Values from experiment

formula	Vickers hardness (measured) [kgf/mm²]
VN (fcc)	1520
CdTe (300 K)	40
Cu5FeS4 (bornite, natural mineral, 100 g load)	103
U3Sn7 (average microhardness)	195
Bi	7
WC (simple hexagonal, 50 g load)	1730
Ge0.67Sn0.33Se3 (amorphous, 100 g load)	154
Ba8Pd3.8Ge42.2 (Pm-3n, clathrate-I)	544
WC (ceramic, spark plasma sintered at 60 MPa)	2600
Ru (as cast)	220
C (film, diamond, CVD coating, load 0.05 kgf, mean of reported values)	10000
Mg (hcp)	35
ZrN (Fm-3m, NaCl type, microhardness)	1670
TiO2	1100
Mo (soft condition)	150
Mg12Nd (573 K)	36